When Co(NH3)5Cl3 ([Co(NH3)5Cl]Cl2) is measured, the formation enthalpy is -243 kcal/mol.

When OsO4 (yellow, 298 K) is measured, the formation enthalpy is -94 kcal/mol.

When Fe2SiO4 (298.15 K) is measured, the formation enthalpy is -353 kcal/mol.

When FeCl3(H2O)6 is measured, the formation enthalpy is -533 kcal/mol.

When MoCl2 (298 K) is measured, the formation enthalpy is -67 kcal/mol.

Researchers measured SbCl3 and found that its formation enthalpy is -91 kcal/mol.

When Nd2O3 (298 K) is measured, the formation enthalpy is -442 kcal/mol.

When CoBr2 (298 K) is measured, the formation enthalpy is -56 kcal/mol.

Researchers measured LiCl (Fm-3m, NaCl type, 298 K) and found that its formation enthalpy is -98 kcal/mol.

When TiP (298 K) is measured, the formation enthalpy is -68 kcal/mol.

When AgBr (Fm-3m, NaCl type, 298 K) is measured, the formation enthalpy is -24 kcal/mol.

When KCN (291 K) is measured, the formation enthalpy is -28 kcal/mol.

Researchers measured ZnCO3 (298 K) and found that its formation enthalpy is -193 kcal/mol.

When SrSiO3 (amorphous, glass, 298 K) is measured, the formation enthalpy is -364 kcal/mol.

Researchers measured Be3N2 (β, hexagonal, 298 K) and found that its formation enthalpy is -136 kcal/mol.

When B2O3 (amorphous, glass, 298 K) is measured, the formation enthalpy is -300 kcal/mol.